Measured properties

Task: give the experimental result for LiFePO4 (powder, optimized sample, possible slight Fe3+ content, for Fe).
Answer: effective paramagnetic moment 5.22 μB

Task: give the experimental result for KCr(SO4)2(H2O)12 (for Cr, 300 K).
Answer: effective paramagnetic moment 3.86 μB

Q: What effective paramagnetic moment has been measured for SmS (semiconducting form, ambient pressure, for Sm, 298 K)?
A: 3.6 μB.

Task: give the experimental result for FeF2 (for Fe).
Answer: effective paramagnetic moment 5.59 μB

Task: give the experimental result for ZnCr2O4 (spinel, approximate, for Cr).
Answer: effective paramagnetic moment 3.7 μB

Task: give the experimental result for HoNi2B2C (for Ho, along c, 10 to 350 K).
Answer: effective paramagnetic moment 10.46 μB

Task: give the experimental result for Ho (P63/mmc, hcp, Curie-Weiss fit above 140 K, for Ho).
Answer: effective paramagnetic moment 11.2 μB

Q: What effective paramagnetic moment has been measured for CrSO4(H2O)6 (for Cr, 54 to 400 K)?
A: 4.82 μB.

Task: give the experimental result for Na2Cr(SO4)2(H2O)2 (for Cr, 300 K).
Answer: effective paramagnetic moment 4.89 μB

Task: give the experimental result for PuSb (Fm-3m, NaCl type, for Pu).
Answer: effective paramagnetic moment 1 μB

Q: What effective paramagnetic moment has been measured for UCd11 (high-temperature Curie-Weiss fit, for U)?
A: 3.45 μB.

Q: What effective paramagnetic moment has been measured for Rb2Fe(SO4)2(H2O)6 (for Fe, 299 K)?
A: 5.41 μB.

Task: give the experimental result for Eu (fit above 145 K, for Eu).
Answer: effective paramagnetic moment 8.2 μB

Task: give the experimental result for PdF2 (P42/mnm, rutile, for Pd, 298 K).
Answer: effective paramagnetic moment 1.88 μB

Task: give the experimental result for Ho2(SO4)3(H2O)8 (from room-temperature susceptibility, Curie law without Weiss constant, for Ho, 298 K).
Answer: effective paramagnetic moment 10.3 μB

Q: What effective paramagnetic moment has been measured for FeF2 (P42/mnm, rutile, for Fe)?
A: 5.6 μB.